Laboratory data

| compound | density [g/cm³], measured |
|---|---|
| SmS | 5.64 |
| NaCl (Fm-3m, halite, given as specific gravity) | 2.1 |
| Mg6Al2(CO3)(OH)16(H2O)4 (P63/mmc, manasseite, from X-ray cell) | 2.02 |
| Ba(Fe0.5Re0.5)O3 (perovskite-type) | 7.799 |
| Zn4(OH)2Si2O7(H2O) (hemimorphite, 298 K) | 3.482 |
| C (less dense of two forms listed) | 2.3 |
| CaMgFe(PO4)2(OH)(H2O)4 (segelerite) | 2.67 |
| NiSeO4(H2O)6 (298 K) | 2.314 |
| Th2S3 (Pnma) | 7.87 |
| Er (hexagonal, 293 K) | 9.062 |
| NaH (Fm-3m, rock-salt) | 1.363 |
| BaSO4 (powder, barite, natural) | 4.45 |